[experimental] Tl2Cu(SeO4)2(H2O)6 (at 486 nm, monoclinic, middle principal value): refractive index = 1.7
[experimental] ZnSO4 (at 589 nm, greatest principal value): refractive index = 1.7
[experimental] InSb (at 413.3 nm): refractive index = 3.4
[experimental] ZnS (at 600 nm, uniaxial crystal, in the basal plane): refractive index = 2.4
[experimental] ZrO2 (film, oxygen-ion-assisted deposition, saturation value): refractive index = 2.2
[experimental] ZnS (in transparent region): refractive index = 2.2
[experimental] BeO (ceramic, at wavelengths 0.88-5 mm): refractive index = 2.6
[experimental] HgO (yellow): refractive index = 2.4
[experimental] CaWO4 (at 589 nm, scheelite, along c): refractive index = 1.9
[experimental] Be2(BO3)(OH)(H2O) (at 589 nm, berborite): refractive index = 1.6
[experimental] SiO2 (at 400000 nm, along c): refractive index = 2.2
[experimental] CaSO4(H2O)2 (at 589 nm, gypsum, single listed value for anisotropic crystal): refractive index = 1.5
[experimental] InAs: refractive index = 3.2
[experimental] InP (at the band-gap energy): refractive index = 3.4
[experimental] KH2AsO4 (at 589.3 nm, along c): refractive index = 1.5
[experimental] Al2O3 (film, sol-gel coating): refractive index = 1.6
[experimental] LiAlSiO4 (at 589 nm, β-eucryptite, in the basal plane): refractive index = 1.5
[experimental] Na8SO4(AlSiO4)6 (at 589 nm, nosean, approximate value): refractive index = 1.5
[experimental] TiO2 (P42/mnm, at 527 nm, rutile, in the basal plane): refractive index = 2.7
[experimental] U(SO4)2(H2O)8 (at 589 nm, greatest principal value): refractive index = 1.6
[experimental] BaTiO3 (P4mm, at 488 nm, tetragonal, along c, 291.65 K): refractive index = 2.4
[experimental] Na4P2O7(H2O)10 (at 671 nm, least principal value): refractive index = 1.4
[experimental] PbO (average index, visible light): refractive index = 2.6
[experimental] BaClF (at 589 nm, along c, 298 K): refractive index = 1.6